- Cs0.35Al0.35Si2.65O6 (P21, bikitaite framework, calculated from X-ray cell): density (experimental) 2.55 g/cm³
- InP (300 K): density (experimental) 4.787 g/cm³
- Li3MnN2 (cubic, CaF2-type superstructure): density (experimental) 3.07 g/cm³
- MoO3(H2O)2: density (experimental) 3.12 g/cm³
- Cu (from specific gravity): density (experimental) 8.94 g/cm³
- Po (β, 298 K): density (experimental) 9.398 g/cm³
- SiO2 (low (α) quartz): density (experimental) 2.65 g/cm³
- Zr (P63/mmc, alpha, hcp, 298.15 K): density (experimental) 6.5107 g/cm³
- SiO2 (quartz, citrine variety): density (experimental) 2.6 g/cm³
- CoCl2(H2O)2 (monoclinic): density (experimental) 2.477 g/cm³
- BaNaPO4 (Eu-doped): density (experimental) 4.27 g/cm³
- CdCO3 (R-3c, otavite, from X-ray cell): density (experimental) 5.024 g/cm³
- CaSmTh(AsO4)3 (I41/amd, xenotime-related): density (experimental) 5.61 g/cm³
- Sm(OH)3: density (experimental) 5.25 g/cm³
- Zn3Al3(OH)13SO4(H2O)2 (zincaluminite): density (experimental) 2.26 g/cm³
- K3Lu(OB(OH)2)2(HOPO3)2 (trigonal, calculated from X-ray cell): density (experimental) 2.958 g/cm³